Measured properties

formula & method & thermal conductivity [W/(m K)] \\
\hline
UO2 (573 K) & experiment & 6.5 \\
Pb (polycrystal, rolled chemical lead) & experiment & 35 \\
Cu (technical-grade copper, 473 K) & experiment & 355 \\
ZrO2 (pure, unstabilised, 373 K) & experiment & 6.2 \\
MgAl2O4 (ceramic, spinel, corrected to zero porosity, 373 K) & experiment & 15 \\
CoSb3 (1e+20 carriers per cm³, lattice part, approximate, n-type, doped with Pd and Pt, 300 K) & experiment & 4 \\
Bi (100 K) & experiment & 22 \\
MgAl2O4 (ceramic, spinel, 0% porosity, 1473 K) & experiment & 5.4 \\